Experimental results

formula, source, static permittivity
"Ba5Ta4O15 (ceramic, at 5.55 GHz)", lab-measured, 28